Reported measurements

V5Si3 by measurement -> shear modulus 101 GPa
Au (293 K) by measurement -> shear modulus 27 GPa